Experimental results

- C (Fd-3m, polycrystal, diamond, CVD, optical grade, average, 298 K): Young's modulus (measured) 1133 GPa
- MgAl2O4 (spinel, isotropic mean value for mineral): Young's modulus (measured) 293.3 GPa
- Sn (polycrystal, cast, 293 K): Young's modulus (measured) 50 GPa
- W (along [100]): Young's modulus (measured) 408 GPa
- Si (amorphous, film, sputtered): Young's modulus (measured) 108 GPa
- ZnS (substrate under Y2O3 film): Young's modulus (measured) 75 GPa
- TaBe11 (polycrystal, pressed, 98.8% dense, 1533 K): Young's modulus (measured) 179.46 GPa
- CsI (polycrystal, cubic, polycrystalline average calculated from single-crystal elastic data, 293 K): Young's modulus (measured) 18 GPa